Reported measurements

Cu2SnS3 (298 K) by measurement -> unit cell a = 5.436 Å